Experimental results

| composition | thermal conductivity [W/(m K)], experimental |
|---|---|
| C (diamond, Type I, 0.1-0.2% nitrogen, 293 K) | 900 |
| Nb (solid at melting point, 2741 K) | 78 |
| C (diamond, 173 K) | 1700 |
| Si (77 K) | 1500 |
| BeO (ceramic, 2073 K) | 15.1 |
| CaF2 (crystal with cracks, 195 K) | 15.1 |
| TiO2 (P42/mnm, ceramic, rutile, 298 K) | 8.3 |
| Si3N4 (ceramic, 1473 K) | 13.8 |